Q: What unit cell has been measured for HgI2 (P42/nmc, red)?
A: a = 4.356 Å, c = 12.34 Å.

Q: What unit cell has been measured for NaOCN (R-3m, F5_1 type)?
A: a = 3.59 Å, c = 15.13 Å.

Task: give the experimental result for PbI2 (298 K).
Answer: unit cell a = 4.557 Å, c = 6.979 Å

Task: give the experimental result for CoCl2(H2O)2.
Answer: unit cell a = 7.256 Å

Task: give the experimental result for SrAl3(PO4)(PO3OH)(OH)6 (goyazite).
Answer: unit cell a = 7.024 Å

Task: give the experimental result for Ti0.4477Al0.5523 (P4/mmm, L1_0).
Answer: unit cell a = 3.98 Å, c = 4.075 Å

Task: give the experimental result for KCa2AlBe2Si12O30(H2O) (P6/mcc, milarite).
Answer: unit cell a = 10.45 Å, c = 13.88 Å

Q: What unit cell has been measured for Mg7Si3O12F2 (fluor-humite)?
A: a = 10.243 Å, b = 20.72 Å, c = 4.735 Å.

Q: What unit cell has been measured for CaO (fcc, 298 K)?
A: a = 4.81 Å.

Task: give the experimental result for MnCO3 (R-3c, rhodochrosite).
Answer: unit cell a = 4.78 Å, c = 15.67 Å

Q: What unit cell has been measured for MgNH4(PO3)3 (orthorhombic)?
A: a = 5.159 Å, b = 11.98 Å, c = 12.95 Å.

Q: What unit cell has been measured for Dy3Ni11Ge4 (P63/mmc, Sc3Ni11Si4 type)?
A: a = 8.317 Å.

Task: give the experimental result for Mn3Zn0.93N (Pm-3m, polycrystal, antiperovskite, paramagnetic cubic phase, 220 K).
Answer: unit cell a = 3.892 Å

Q: What unit cell has been measured for Ba6Ga5N (trigonal)?
A: a = 7.905 Å, c = 41.965 Å.

Q: What unit cell has been measured for SmFe10V2 (I4/mmm, ThMn12 type)?
A: a = 8.537 Å, c = 4.772 Å.

Task: give the experimental result for Na2PrO3 (β, hexagonal cell, symmetry listed as hexagonal (monoclinic)).
Answer: unit cell a = 3.406 Å, c = 16.44 Å